Values from experiment

Task: give the experimental result for KI.
Answer: pressure derivative of the bulk modulus 5.6

Q: What pressure derivative of the bulk modulus has been measured for Na (isothermal, 298 K)?
A: 3.5.

Task: give the experimental result for Fe2SiO4 (isothermal).
Answer: pressure derivative of the bulk modulus 6

Task: give the experimental result for TlCl (Pm-3m, CsCl type, isothermal modulus, 298 K).
Answer: pressure derivative of the bulk modulus 6.8

Task: give the experimental result for Mg0.88Fe0.12SiO3 (orthorhombic perovskite, isothermal).
Answer: pressure derivative of the bulk modulus 3.9

Q: What pressure derivative of the bulk modulus has been measured for C60 (sc, orientationally ordered, extrapolated to zero pressure from the high-pressure sc phase, 299 K)?
A: 9.3.

Q: What pressure derivative of the bulk modulus has been measured for AgBr (bromyrite, isothermal)?
A: 5.9.

Task: give the experimental result for Fe3C (nonmagnetic high-pressure state, extrapolated to zero pressure, KBr pressure scale, 300 K).
Answer: pressure derivative of the bulk modulus 3.4